Laboratory data

composition & method & unit cell \\
\hline
PuAsTe (P4/nmm, ZrSiS type) & experiment & a = 4.266 Å, c = 9.067 Å \\
TlGdS2 (monoclinic, unique axis c) & experiment & a = 7.11 Å, b = 15.88 Å, c = 4.1 Å \\
Nd6CoGe2S14 (hexagonal) & experiment & c = 5.761 Å \\
Li0.4Mn0.6Cl1.6 (R-3m, powder, rhombohedral, hexagonal axes, 298 K) & experiment & a = 3.704 Å, c = 17.529 Å \\